Measured properties

[lab-measured] Cs2ZnCl4 (at 589 nm, least principal value): refractive index = 1.6
[lab-measured] MnFe2O4 (at 589 nm, jacobsite): refractive index = 2.3
[lab-measured] CaCO3 (Pnma, at 589.3 nm, aragonite, greatest principal value, 293 K): refractive index = 1.7
[lab-measured] BaSO4 (at 589 nm, barite, least principal value): refractive index = 1.6